Laboratory data

Al2O3 by measurement -> pressure derivative of the bulk modulus 3.99
CsCl (Pm-3m, CsCl structure, isothermal pressure derivative of adiabatic modulus, 298 K) by measurement -> pressure derivative of the bulk modulus 5.64
Mg0.60Fe0.40O (polycrystal, magnesiowüstite, data to 0.5 GPa) by measurement -> pressure derivative of the bulk modulus 6.2
RbI (Fm-3m, rock salt, isothermal, 295 K) by measurement -> pressure derivative of the bulk modulus 5.48
Fe (Im-3m, α (bcc)) by measurement -> pressure derivative of the bulk modulus 3.7
CuBr by measurement -> pressure derivative of the bulk modulus 4
KBr (NaCl structure, from pressure derivatives of single-crystal elastic constants) by measurement -> pressure derivative of the bulk modulus 5.39
Mg0.75Fe0.36Al1.90O4 (Fd-3m, pleonaste (spinel), adiabatic modulus) by measurement -> pressure derivative of the bulk modulus 4.92
NbO2 by measurement -> pressure derivative of the bulk modulus 5
Mg0.83Fe0.17O (polycrystal, adiabatic) by measurement -> pressure derivative of the bulk modulus 4.17
Gd (P63/mmc, hcp) by measurement -> pressure derivative of the bulk modulus 4.8
Fe (300 K) by measurement -> pressure derivative of the bulk modulus 5.973
(Mg0.91Fe0.09)2SiO4 (Fd-3m, ringwoodite, isothermal, Birch-Murnaghan fit with bulk modulus fixed at 187 GPa, Au pressure scale, 300 K) by measurement -> pressure derivative of the bulk modulus 4.4
Ga by measurement -> pressure derivative of the bulk modulus 3
GaAs by measurement -> pressure derivative of the bulk modulus 4.6
W (Rydberg-Vinet fit, updated ruby pressure scale, 300 K) by measurement -> pressure derivative of the bulk modulus 4.37
YTe by measurement -> pressure derivative of the bulk modulus 4
SiO2 (P42/mnm, stishovite, adiabatic) by measurement -> pressure derivative of the bulk modulus 5.3
Fe3C (cementite, ferromagnetic state, 300 K) by measurement -> pressure derivative of the bulk modulus 5.1
Fe (P63/mmc, ϵ (hcp), high-pressure phase, extrapolated to zero pressure, centroid of several studies, 300 K) by measurement -> pressure derivative of the bulk modulus 4.8
NiI2 (Birch-Murnaghan fit, 300 K) by measurement -> pressure derivative of the bulk modulus 4.8
AgCl0.566Br0.434 by measurement -> pressure derivative of the bulk modulus 6.77
Ti0.76Al0.24 (P63/mmc, α2) by measurement -> pressure derivative of the bulk modulus 2.6
Pb (Fm-3m, fcc, isothermal, 293 K) by measurement -> pressure derivative of the bulk modulus 5.7
MgO (298 K) by measurement -> pressure derivative of the bulk modulus 4.1
MgAl2O4 (Fd-3m, spinel, adiabatic modulus, at about the Debye temperature) by measurement -> pressure derivative of the bulk modulus 5.7
Mg1.86Fe0.14SiO4 (Pnma, olivine, adiabatic modulus) by measurement -> pressure derivative of the bulk modulus 5.13
RbCl (Fm-3m, rock salt, isothermal, 300 K) by measurement -> pressure derivative of the bulk modulus 5.5
Fe (P63/mmc, hcp, high-pressure phase, extrapolated to zero pressure) by measurement -> pressure derivative of the bulk modulus 5.33
Cu2O by measurement -> pressure derivative of the bulk modulus 3.5
AlOOH (powder, diaspore, Birch equation fit to 65 GPa, 298 K) by measurement -> pressure derivative of the bulk modulus 4.4
P (6-coordinate, high-pressure phase) by measurement -> pressure derivative of the bulk modulus 4.7